By experiment, one obtains for PbSe (at 248 nm) an extinction coefficient of 1.2.